Reported measurements

Ni2MnSn | lab-measured | saturation moment per atom 1.02 μB
Sr1.85Sm0.15FeMoO6 (I4/m, polycrystal, tetragonal double perovskite, 5 K) | lab-measured | saturation moment per atom 0.306 μB
Nd(Co0.45Fe0.55)9Si2 (I41/amd) | lab-measured | saturation moment per atom 1.353 μB
SrFe12O19 (M-type hexagonal ferrite, per formula unit, at 0 K, 0 K) | lab-measured | saturation moment per atom 0.631 μB
ErCo4B (at 5 T, 4.2 K) | lab-measured | saturation moment per atom 0.85 μB
Cu2MnAl (Heusler) | lab-measured | saturation moment per atom 0.9 μB
Sr2FeMoO6 (polycrystal, tetragonal double perovskite, partial Fe/Mo disorder, annealed 1100 C) | lab-measured | saturation moment per atom 0.27 μB
LuFe11Ti (I4/mmm, ThMn12 type, extrapolated from higher temperatures, 4.2 K) | lab-measured | saturation moment per atom 1.4 μB
Ni0.879Pd0.121 | lab-measured | saturation moment per atom 0.6 μB
Ni | lab-measured | saturation moment per atom 0.605 μB
Fe (cubic) | lab-measured | saturation moment per atom 2.22 μB
Sr2FeMoO6 (tetragonal double perovskite, reduced by Fe/Mo antisite defects) | lab-measured | saturation moment per atom 0.36 μB
Fe0.9N0.1 (α') | lab-measured | saturation moment per atom 2.23 μB
UGaPt (P-62m, polycrystal, Fe2P type, spontaneous moment, 4.2 K) | lab-measured | saturation moment per atom 0.4 μB
Ni50Mn29Ga21 (5 K) | lab-measured | saturation moment per atom 0.9 μB
Mg1.3Fe1.4Ti0.3O4 (Fd-3m, polycrystal, spinel, quenched from 1200 C) | lab-measured | saturation moment per atom 0.261 μB
Co0.9Zn0.1Fe2O4 (extrapolated to 0 K and infinite field, 0 K) | lab-measured | saturation moment per atom 0.613 μB
Fe2VO4 (Fd-3m, spinel, 4.2 K) | lab-measured | saturation moment per atom 0.103 μB
Er3Fe5O12 (Ia-3d, garnet, saturation moment at 0 K, 0 K) | lab-measured | saturation moment per atom 0.51 μB
NpAl2 (0 K) | lab-measured | saturation moment per atom 0.533 μB
TbNi4B | lab-measured | saturation moment per atom 1.05 μB
Sm3Fe5O12 (Ia-3d, garnet, absolute saturation moment) | lab-measured | saturation moment per atom 0.233 μB
NiFe2O4 (Fd-3m, spinel) | lab-measured | saturation moment per atom 0.343 μB
Mg1.3Fe1.4V0.3O4 (Fd-3m, spinel, quenched from 850 C) | lab-measured | saturation moment per atom 0.213 μB
Fe16N2 (film) | lab-measured | saturation moment per atom 2.49 μB
SmCo9Si2 | lab-measured | saturation moment per atom 0.717 μB
Co2Mn0.6Ti0.4Si (low temperature compared to Tc) | lab-measured | saturation moment per atom 0.95 μB
UNiSi2 (Cmcm, CeNiSi2 type) | lab-measured | saturation moment per atom 0.28 μB
La0.8Sr0.2MnO3 (measured at 90 K, not extrapolated to 0 K, 90 K) | lab-measured | saturation moment per atom 0.746 μB
Ni (approximate, magnetically ordered state) | lab-measured | saturation moment per atom 0.6 μB
MnFe2O4 (polycrystal, spinel, quenched from 1150 C, 4.1 K) | lab-measured | saturation moment per atom 0.641 μB
NiFe2O4 (annealed, extrapolated to 0 K) | lab-measured | saturation moment per atom 0.327 μB